formula	isomer shift (experimental) [mm/s]
CaSnO3 (119Sn, against BaSnO3 at 300 K, for Sn)	0
KFe3(SO4)2(OH)6 (jarosite, relative to metallic Fe, octahedral Fe3+ site, for Fe, 298 K)	0.38
SnICl (against alpha-Sn, for Sn, 80 K)	1.66
FeNbO4 (monoclinic, Fe3+, against metallic iron, for Fe, 298 K)	0.343
CaLaBaCu2.88Fe0.12O7 (P4/mmm, relative to metallic Fe at RT; doublet A, Fe at Cu(1) chain site, fourfold oxygen coordination, for Fe, 298 K)	0.104
YbCl3(H2O)6 (174Yb 76.46 keV, against 174Lu in Lu metal source at 4.2 K, for Yb, 4.2 K)	-0.01
Mg0.75Mn0.5Fe1.75O4 (against Co57 in Pt source; first of two spectra, for Fe, 293 K)	-0.03
MgF2 (P42/mnm, rutile, dilute Fe3+ impurity from 57Co decay, absorption sign, relative to Na4Fe(CN)6.10H2O, for Fe, 295 K)	0.49
Ba0.3Nd0.7CoO3 (pseudocubic, low-energy line, 57Co-doped sample as source, against 310 stainless steel, for Fe, 298 K)	0.2
FeC0.052 (Fm-3m, austenite, vs alpha-Fe at room temperature; Fe with no near C neighbours (ordered-model fit), for Fe)	-0.1
TeBr4 (against 125I/Cu, at liquid nitrogen temperature, for Te)	1.3
V (dilute 57Fe impurity in host metal, relative to metallic iron, for Fe, 298 K)	-0.176